Laboratory data

AgI (at 1318 nm, hexagonal, along c) | measured | refractive index 2.1
SiO2 (at 750 nm, α-quartz, along c) | measured | refractive index 1.5
Al6Si2O13 (3:2 mullite, approximate average index) | measured | refractive index 1.6
RbTiOPO4 (at 633 nm, least principal value) | measured | refractive index 1.8
Zn2SiO4 (R-3, at 589 nm, willemite, in the basal plane) | measured | refractive index 1.7
ZnSe (zincblende) | measured | refractive index 2.7
KCaCl3 (Pnma, at 589 nm, chlorocalcite, middle principal value) | measured | refractive index 1.6
K2Pb2Si2O7 (at 589 nm, middle principal value) | measured | refractive index 1.9
AlSb (F-43m, at 750 nm, zinc blende, close to the bandgap wavelength) | measured | refractive index 3.7
KVO3 (at 589 nm, greatest principal value) | measured | refractive index 1.9
CuSO4(H2O)5 (at 589 nm) | measured | refractive index 1.5
BaSi2O5(H2O)3 (at 589 nm, krauskopfite, greatest principal value) | measured | refractive index 1.6
MgF2 (film, at 550 nm) | measured | refractive index 1.4
PbTe (infrared) | measured | refractive index 5.6
AlN (P63mc, at 200 nm, wurtzite, at band gap wavelength) | measured | refractive index 2.5
(NaSiAlO4)4(H2O) (at 589 nm, orthorhombic, greatest principal value) | measured | refractive index 1.5